According to lab measurements, ZnO (1.3e+19 carriers per cm³, n-type, Ga-doped, melt grown) has an electron mobility of 74 cm²/(V s).

According to lab measurements, In0.0063Ga0.9937As (5e+06 carriers per cm³, semi-insulating, average of several samples, Hall, 298 K) has an electron mobility of 6264 cm²/(V s).